Experimental results

| composition | density [g/cm³], measured |
|---|---|
| FeSbS (P21/c, gudmundite, 298 K) | 7 |
| NaAlSi3O8 (albite, given as specific gravity) | 2.6 |
| Pa (293 K) | 15 |
| Sn (gray tin) | 5.8 |
| Gd2O3 (cubic, theoretical density) | 7.7 |
| SnBr2I2 (288 K) | 3.6 |
| CaWO4 (I41/a, scheelite) | 6.1 |
| SbAs (allemontite) | 6.2 |